By experiment, one obtains for Ga0.51In0.49P (film, with In) a Schottky barrier for electrons of 0.79 eV.